Experimental results

La5Si3O12N (P63/m) by measurement -> unit cell a = 9.705 Å, c = 7.255 Å